{"formula": "K (195 K)", "source": "experimental", "density [g/cm³]": 0.876}
{"formula": "La (α)", "source": "experimental", "density [g/cm³]": 6.19}
{"formula": "Au (polycrystal, high-purity, cast, worked and annealed)", "source": "experimental", "density [g/cm³]": 19.3}
{"formula": "NiFe2O4 (powder, inverse spinel)", "source": "experimental", "density [g/cm³]": 5.33}
{"formula": "SrSi (Cmcm, CrB type (CaSi isotype))", "source": "experimental", "density [g/cm³]": 3.47}
{"formula": "Ca2CuAl(AsO4)(AsO3(OH))2(OH)2(H2O)5 (joteite, calculated from X-ray cell)", "source": "experimental", "density [g/cm³]": 3.056}
{"formula": "BaSO4 (Pnma, baryte, specific gravity of mineral)", "source": "experimental", "density [g/cm³]": 4.48}
{"formula": "NdCl3(H2O)6 (298 K)", "source": "experimental", "density [g/cm³]": 2.3}
{"formula": "AlOCl (Pmmn, powder, X-ray density)", "source": "experimental", "density [g/cm³]": 2.6}
{"formula": "BeO (beta, tetragonal)", "source": "experimental", "density [g/cm³]": 2.69}
{"formula": "Rh(NH3)5Cl3 (Pnma, orthorhombic)", "source": "experimental", "density [g/cm³]": 2.06}
{"formula": "MgSO4(H2O)7 (P212121, epsomite, specific gravity)", "source": "experimental", "density [g/cm³]": 1.7}
{"formula": "Fe (Im-3m, bcc, 293 K)", "source": "experimental", "density [g/cm³]": 7.8733}
{"formula": "Al2O3 (ceramic, 99.5% dense)", "source": "experimental", "density [g/cm³]": 3.89}
{"formula": "Pt (Fm-3m, fcc, mean of direct measurements)", "source": "experimental", "density [g/cm³]": 21.4}
{"formula": "CaV6O16(H2O)9 (P21/m, hewettite, specific gravity)", "source": "experimental", "density [g/cm³]": 2.62}
{"formula": "Sr (293 K)", "source": "experimental", "density [g/cm³]": 2.63}
{"formula": "Sr (293 K)", "source": "experimental", "density [g/cm³]": 2.56}
{"formula": "Ti3Al (P63/mmc, α2 (DO19))", "source": "experimental", "density [g/cm³]": 4.15}
{"formula": "HgS (β, black)", "source": "experimental", "density [g/cm³]": 7.73}
{"formula": "Ar (Fm-3m, fcc, 0 K)", "source": "experimental", "density [g/cm³]": 1.771}
{"formula": "TiFeSi (Ima2, ordered Fe2P-type superstructure, orthorhombic)", "source": "experimental", "density [g/cm³]": 5.51}
{"formula": "Cu2GeS3 (tetragonal, low-temperature allotrope, 300 K)", "source": "experimental", "density [g/cm³]": 4.46}
{"formula": "InAs", "source": "experimental", "density [g/cm³]": 5.665}